Laboratory data

| compound | Young's modulus [GPa], experimental |
|---|---|
| SiC (hexagonal, whisker) | 400 |
| C (amorphous, film, diamond-like amorphous carbon, pulsed laser-arc, deposited at 23 C, >80% sp3) | 450 |
| Cu2O (cuprite, 293 K) | 30 |
| C (monolayer, graphene, approximate value, in the basal plane) | 1100 |
| Al (commercially pure, 293 K) | 69 |
| Mg (polycrystal, 293 K) | 45 |
| KCl (along [100]) | 36 |
| Sm0.75Y0.25S (Fm-3m, polycrystal, NaCl type) | 49 |
| Bi2Te2.7Se0.3 (polycrystal) | 44 |
| Cu (fcc, along [111]) | 194 |
| Mo (annealed) | 320 |
| SnO2 (298 K) | 236 |
| SiC (ceramic, structural ceramic) | 392 |
| ZrC (ceramic, extrapolated to zero porosity, 298 K) | 448 |
| Mo | 330 |
| ZnS (sphalerite, isotropic mean value for mineral) | 70 |
| TiAl | 173 |
| BeO (ceramic, typical technical ceramic) | 399 |
| (Al2O3)9(B2O3)2 (whisker, tensile modulus, along whisker axis) | 400 |
| KAl2(AlSi3O10)(OH)2 (muscovite, tensile modulus of natural mica, in the basal plane) | 172 |
| Al2O3 (ceramic, 99.7 wt% commercial sintered alumina, specific density above 3.7) | 350 |
| Pd (Fm-3m, fcc) | 121 |
| TiSi2 | 265 |
| SiC (α, whisker, tensile modulus along whisker axis) | 490 |
| SiO2 (amorphous, fused silica) | 73 |
| La | 38 |
| B4C (whisker, along whisker axis) | 450 |
| SiC (ceramic) | 382 |
| Mo (373 K) | 345 |
| SiC (whisker, along fibre axis) | 412 |
| W (Im-3m, bcc, 293 K) | 415 |
| SiC (whisker) | 480 |